Experimental results

| compound | heat capacity [J/(mol K)], experimental |
|---|---|
| Nb (mean over the range, 273 to 373 K) | 24.9 |
| Sn (white, mean over 0 to 100 °C, 273 to 373 K) | 27.3 |
| HfC (Fm-3m, B1) | 37.4 |
| Cu (polycrystal, electrolytic tough pitch, 99.9% min, 293 K) | 24.5 |
| Na2Ti3O7 (298 K) | 229.4 |
| NaBr | 51.92 |
| Fe2O3 (hematite) | 100 |
| LiCl | 49.6 |
| AlF3 (298.15 K) | 75.122 |
| CuBr (300 K) | 54.6 |
| Zn (298 K) | 25.44 |
| PbF2 (β, 298.15 K) | 74.266 |
| Au (pure, 291 K) | 25.57 |
| W (293 K) | 25.4 |
| LiCl (298.15 K) | 48.03 |
| Ga (Cmce, orthorhombic, 273 to 297 K) | 25.96 |
| PbCO3 (Pnma, cerussite, 298 K) | 87.4 |
| KCl (273 K) | 50.6 |
| Si (Fd-3m, diamond, 300 K) | 19.6 |
| Ge (Fd-3m, diamond cubic, 298 K) | 23.4 |
| TiO2 (anatase, 298 K) | 55.32 |
| LiNO3 (298 K) | 89.1 |
| Mg (293 K) | 24.73 |
| Ti3O5 (α, 298.15 K) | 154.81 |